Experimental results

Nb3Ge (Pm-3n, A15, ordered crystalline state) | lab-measured | superconducting temperature 21.8 K
Nb0.75Ti0.25 (Im-3m, bcc) | lab-measured | superconducting temperature 9.93 K
Pb0.5Sr2.5Ca0.5Y0.5Cu2O6.75 (approximate, broad transition, depends on oxygen annealing) | lab-measured | superconducting temperature 50 K
Tl2Ba2CaCu2O8 (Tl-2212, tetragonal) | lab-measured | superconducting temperature 108 K
Ta (dirty, mean free path 1.3 nm) | lab-measured | superconducting temperature 4.12 K
BaPb0.75Bi0.25O3 (orthorhombic) | lab-measured | superconducting temperature 10 K
Ga (α) | lab-measured | superconducting temperature 1.085 K
ReWC2 (Fm-3m, NaCl type) | lab-measured | superconducting temperature 3.8 K
SmLa0.85Sr0.15CuO4 (P4/nmm, T* structure, oxygen-deficient) | lab-measured | superconducting temperature 33 K
NbN (film, epitaxial sputtered film on MgO(100), approximate) | lab-measured | superconducting temperature 16 K
FeSe (P4/nmm, tetragonal anti-PbO type) | lab-measured | superconducting temperature 8 K
PtV3.5 | lab-measured | superconducting temperature 1.26 K